Experimental results

Fe3O4 (powder, monoclinic, below Verwey transition, 90 K) was studied experimentally, and its monoclinic angle β equals 90 °.
As measured, Sn4SI6 (monoclinic) is found to have a monoclinic angle β of 93 °.
Cu2SnS3 (monoclinic) was studied experimentally, and its monoclinic angle β equals 109 °.
As measured, Cs2Pd3S4 is found to have a monoclinic angle β of 121 °.
As measured, WO3 (ε (monoclinic), phase stable below -40 C) is found to have a monoclinic angle β of 92 °.
K2Mn3(OH)2(VO4)2 was studied experimentally, and its monoclinic angle β equals 105 °.
As measured, (Ca0.89Eu0.01Mn0.1)4Si2O7F2 (powder, monoclinic) is found to have a monoclinic angle β of 110 °.
K0.89Na0.06Rb0.05Al1.3Li1.7Al0.6Si3.4O10(OH)0.5F1.5 (polylithionite 1M) was studied experimentally, and its monoclinic angle β equals 99 °.
As measured, AlPO4(H2O)2 (metavariscite, monoclinic, axis setting with a shortest) is found to have a monoclinic angle β of 90 °.
As measured, Cs0.25Mo0.97O3 is found to have a monoclinic angle β of 119 °.
Li3CdB3O7 was studied experimentally, and its monoclinic angle β equals 118 °.
As measured, NaCoSO4F(H2O)2 (monoclinic) is found to have a monoclinic angle β of 114 °.
As measured, HoNi2B2 (298 K) is found to have a monoclinic angle β of 127 °.
Li2PtF6 (Na2SnF6 type) was studied experimentally, and its monoclinic angle β equals 117 °.
As measured, Fe2AsO4SO4(OH)(H2O)5 (sarmientite) is found to have a monoclinic angle β of 98 °.
EuAl3(BO3)4 (monoclinic C2) was studied experimentally, and its monoclinic angle β equals 91 °.